Measured properties

formula & method & linear thermal expansion coefficient [10⁻⁶/K] \\
\hline
YVO4 (I41/amd, zircon, along c, 293 to 1293 K) & experiment & 10.5 \\
PrB6 (true coefficient, from linear fit in T over 273-973 K, 293 K) & experiment & 6.97 \\